Experimental results

CrCl3 | experimental | Curie-Weiss temperature 27 K
Nd(ClO4)3 | experimental | Curie-Weiss temperature -48 K
Gd (paramagnetic Curie temperature, extrapolated from above Tc) | experimental | Curie-Weiss temperature 302 K
FeOOH (I4/m, β) | experimental | Curie-Weiss temperature -640 K